Laboratory data

(NH4)2CuCl4(H2O)2 (at 589 nm, in the basal plane) | measured | refractive index 1.7
NaSr3Al3F16 (at 589 nm, jarlite, least principal value) | measured | refractive index 1.4
MgAl2O4 (film, sputtered film, visible range) | measured | refractive index 1.6
Mg3Si4O10(OH)2 (C2/c, at 589 nm, talc, middle principal value) | measured | refractive index 1.6
CaTiO3 (at 589 nm, orthorhombic) | measured | refractive index 2.3
Zn3(PO4)2(H2O)4 (at 589 nm, hopeite, middle principal value) | measured | refractive index 1.6
SiO2 (at 650 nm, alpha-quartz, in the basal plane, 298 K) | measured | refractive index 1.5
C (Fd-3m, film, at 590 nm, diamond, high-quality polycrystalline CVD film) | measured | refractive index 2.4
FeAl2 (at 515 nm) | measured | refractive index 1.7
(NH4)2SO4 (at 431 nm, greatest principal value, 298 K) | measured | refractive index 1.5
Na2HPO4(H2O)12 (at 671 nm, greatest principal value) | measured | refractive index 1.4
Pb2SO5 (at 589 nm, lanarkite, greatest principal value) | measured | refractive index 2
MnSO4(H2O)4 (at 589 nm, in white light, middle principal value) | measured | refractive index 1.5
CoSeO4(H2O)6 (at 656 nm, middle principal value) | measured | refractive index 1.5
Se (amorphous, at 1153 nm) | measured | refractive index 2.5
MgSiO3 (at 589 nm, orthopyroxene (enstatite), greatest principal value) | measured | refractive index 1.7
AgGaS2 (I-42d, at 10600 nm, chalcopyrite, along c) | measured | refractive index 2.3
Cu (film, at 1500 nm, indicative, varies with preparation) | measured | refractive index 0.68
LiNbO3 (at 404.7 nm, doped with 5 mol% MgO, Li/Nb = 0.946 (congruent melt), along c) | measured | refractive index 2.3
Pb2MoO5 (at 633 nm) | measured | refractive index 2.2
ZnO (P63mc, at 589 nm, zincite, greatest principal value) | measured | refractive index 2
CdS (at 400 nm) | measured | refractive index 2.6
Si (at 630 nm) | measured | refractive index 3.9
ZnO (film, at 900 nm, Al-doped, sputtered, conductive) | measured | refractive index 1.6
Na2Ca2Al6Si9O30(H2O)8 (at 589 nm, mesolite) | measured | refractive index 1.5
LiF (at 9790 nm, 291 K) | measured | refractive index 1.1
Al5(CO3)(OH)13(H2O)5 (at 589 nm, scarbroite, mean index) | measured | refractive index 1.5
Ca2SiO4 (at 589 nm, β (larnite)) | measured | refractive index 1.7
ZnSe (at 10600 nm, cubic) | measured | refractive index 2.4
CuPbSO4(OH)2 (at 589 nm, greatest principal value) | measured | refractive index 1.9
MnSiF6(H2O)6 (at 486 nm, along c) | measured | refractive index 1.4
GaP (near the band gap wavelength) | measured | refractive index 3.5